Experimental results

compound, source, superconducting temperature [K]
ZrIr2, measured, 4.1
Ta (bcc), measured, 4.38
"Sn0.6Eu0.5Mo6.35S8 (Chevrel phase, nominal composition)", measured, 10.2
YS (approximate value), measured, 2.8
BaBi0.20Pb0.80O3 (perovskite), measured, 11
Pr0.85LaCe0.15CuO4 (fully reduced by vacuum annealing), measured, 12.2
"La1.85Sr0.15CuO4 (polycrystal, midpoint)", measured, 36.2
PrIr2Zn20, measured, 0.05
TlBa2CaCu2O7 (Tl1212), measured, 82
"Tl2Ba2Ca2Cu3O9.991 (ceramic, oxygen deficiency 0.009 relative to as-sintered sample)", measured, 116
"V0.5Os0.5 (Pm-3n, A15)", measured, 5.15
"TiN (Fm-3m, B1 (NaCl), maximum reported, may be off-stoichiometric)", measured, 5.8
"HgBa2CaCu2O6 (oxygen excess delta, optimum Tc)", measured, 127
"HgBa2Ca2Cu3O8 (Hg-1223, maximum for the series)", measured, 133
"La3Tl (Pm-3m, L1_2, AuCu3 type)", measured, 8.9
"YBa2Cu3O7 (Pmmm, orthorhombic Y-123, slightly oxygen-deficient, O7-delta)", measured, 92
Pb1.1Mo5.1S6 (Chevrel), measured, 13.1
Pd7P3, measured, 1
Ir0.287O0.14Ti0.573, measured, 5.5
"YBa2Cu3O6.94 (optimally doped, approximate)", measured, 92
La2CuO4 (made in molten NaOH-KOH at 300 C in air; solid-state product not superconducting), measured, 35
"Rb3C60 (Fm-3m, fcc, cryolite structure)", measured, 29.4
"Nb (film, 12 nm thick film)", measured, 7.3
Li2Pd3B (P4332), measured, 7